By experiment, one obtains for Cu3SbSe4 (I-42m, famatinite) a unit cell of a = 5.645 Å.

Measurements on Co3(PO4)2 (high temperature form, monoclinic) yield a unit cell of a = 7.557 Å, b = 8.365 Å, c = 5.067 Å.

By experiment, one obtains for YbPdCu4 (F-43m, AuBe5 type) a unit cell of a = 7.04 Å.

By experiment, one obtains for Bi2Pd (I4/mmm, β) a unit cell of a = 3.362 Å, c = 12.983 Å.

By experiment, one obtains for Cr0.95Mo0.05 (polycrystal, 8.9 wt% Mo, 293 K) a unit cell of a = 2.901 Å.

Measurements on Na2ZnGe2S6 (monoclinic) yield a unit cell of b = 12.34 Å.

By experiment, one obtains for NaB15 (orthorhombic) a unit cell of a = 10.298 Å, b = 8.415 Å, c = 5.847 Å.

Measurements on NaZn4(SO4)(OH)6Cl(H2O)6 (gordaite) yield a unit cell of a = 8.353 Å, c = 13.087 Å.

By experiment, one obtains for SiH4 a unit cell of a = 12.5 Å, c = 14.2 Å.

Measurements on UB12 (Fm-3m, UB12 type) yield a unit cell of a = 7.48 Å.

Measurements on Mg7(OH)2Si8O22 (cummingtonite) yield a unit cell of a = 9.51 Å, b = 18.19 Å, c = 5.33 Å.

Measurements on Pd3Sn (Pm-3m, L1_2) yield a unit cell of a = 3.97 Å.

By experiment, one obtains for Cu7Si (P63/mmc, A3) a unit cell of a = 2.561 Å, c = 4.185 Å.

Measurements on TaS2 (R-3m, 6R) yield a unit cell of a = 3.335 Å, c = 35.85 Å.

By experiment, one obtains for Al8Mn4U (I4/mmm, powder, Mn12Th type, 300 K) a unit cell of a = 8.845 Å, c = 5.096 Å.

By experiment, one obtains for Nd (hcp) a unit cell of a = 3.664 Å.

By experiment, one obtains for KFeF4 (orthorhombic) a unit cell of a = 7.596 Å, b = 7.768 Å, c = 12.27 Å.

By experiment, one obtains for MnO(OH) (CdI2 type) a unit cell of a = 3.32 Å, c = 4.71 Å.

Measurements on Na4P2O7(H2O)10 yield a unit cell of a = 17.93 Å, b = 6.96 Å, c = 14.85 Å.

By experiment, one obtains for Nd0.05Gd0.95Ca4O(BO3)3 a unit cell of a = 8.1 Å, b = 16.031 Å, c = 3.562 Å.

Measurements on MnTiO3 (R-3, ilmenite, 298 K) yield a unit cell of a = 5.138 Å.

By experiment, one obtains for Tb2O3 (cubic) a unit cell of a = 10.7 Å.

Measurements on Tl3UF7 (cubic) yield a unit cell of a = 9.434 Å.

By experiment, one obtains for SrSO4 (celestite) a unit cell of a = 6.87 Å, b = 8.371 Å, c = 5.355 Å.